Table 8. Gap of some solids
Material	E_g (eV)
Er₂Fe₃Si₅	0
CeNi₂Si₂	0